Measured properties

[experimental] Al6Si2O13 (at 589 nm, mullite, least principal value): refractive index = 1.638
[experimental] H2O (at 486 nm, ice, in the basal plane): refractive index = 1.3134